Experimental results

composition	reflectance (lab-measured) [%]
Pd6.5Ag0.5Pb4 (P3121, at 470 nm, norilskite, Ro, natural mineral, in the basal plane)	51.1
AuAgTe4 (at 420 nm, sylvanite, minimum)	41
Ag3SbS3 (R3c, at 580 nm, pyrargyrite, R2, higher of two polarised reflectances)	31.7
AgFe2S3 (sternbergite, white light, in air, polished section)	34.5
Bi2S3 (at 420 nm, bismuthinite, maximum)	50
W (at 670 nm, polished mirror, 298 K)	51
ZnS (sphalerite, white light (3050 K source), relative to pyrite 54.5%, 298 K)	17.5
CaSO4(H2O)2 (at 52000 nm, gypsum, residual-ray band)	33